- ZrO2 (polycrystal, 298 K): Poisson's ratio (measured) 0.26